Reported measurements

| formula | unit cell, experimental |
|---|---|
| Cu2CdGeTe4 (tetragonal) | a = 6.127 Å |
| Ho(OH)3 (P63/m) | a = 6.266 Å, c = 3.553 Å |
| RuAs2 (loellingite, 298 K) | a = 5.428 Å |
| MoZn22 (orthorhombic, Zn content approximate) | a = 6.51 Å, b = 10.633 Å, c = 9.205 Å |
| CeSb (Fm-3m, NaCl type) | a = 6.411 Å |
| Al(OH)3 (bayerite (β), monoclinic) | a = 5.06 Å, b = 8.67 Å, c = 4.71 Å |
| Pb3SO6 (γ, orthorhombic, 973 K) | c = 6.094 Å |
| Bi2S3 (bismuthinite) | a = 11.15 Å, b = 11.29 Å, c = 3.98 Å |